Experimental results

| compound | formation enthalpy [kJ/mol], lab-measured |
|---|---|
| Ag2SeO4 (298 K) | -396.22 |
| Fe(NH4)2(SO4)2(H2O)6 (monoclinic) | -3922 |
| CdBr2 (298 K) | -314.6 |
| CoCO3 (R-3c, G0_1, 298 K) | -722.8 |